Experimental results

In (100 K) by measurement -> linear thermal expansion coefficient 25 10⁻⁶/K
MgAl2O4 (ceramic, spinel, 298 to 1773 K) by measurement -> linear thermal expansion coefficient 9.17 10⁻⁶/K
TiO2 (P42/mnm, rutile, along c, 298 K) by measurement -> linear thermal expansion coefficient 8.9 10⁻⁶/K
SiC (6H) by measurement -> linear thermal expansion coefficient 5.12 10⁻⁶/K
Co (P63/mmc, hcp, in the basal plane, 293 K) by measurement -> linear thermal expansion coefficient 11 10⁻⁶/K
Se (hexagonal, in the basal plane, 300 K) by measurement -> linear thermal expansion coefficient 74 10⁻⁶/K
KTh2(PO4)3 (monoclinic, along b, 298 to 1173 K) by measurement -> linear thermal expansion coefficient 6.7 10⁻⁶/K
I8Sn19.3Cu1.7Zn3P19.9 (inverse clathrate type I, 150 to 300 K) by measurement -> linear thermal expansion coefficient 10 10⁻⁶/K
Si (Fd-3m, diamond, 1100 K) by measurement -> linear thermal expansion coefficient 4.5 10⁻⁶/K
AgInTe2 (I-42d, polycrystal, chalcopyrite) by measurement -> linear thermal expansion coefficient 4.3 10⁻⁶/K
NaI (73 K) by measurement -> linear thermal expansion coefficient 29.2 10⁻⁶/K
BN (cubic, 293 to 1273 K) by measurement -> linear thermal expansion coefficient 4.4 10⁻⁶/K